Reported measurements

compound & method & diffusion prefactor D0 [cm²/s] \\
\hline
CdTe (for Cl, 793 to 1073 K) & experiment & 0.071 \\
Fe (Im-3m, bcc, paired with paramagnetic Q 243.5 kJ/mol, for W) & experiment & 1.6 \\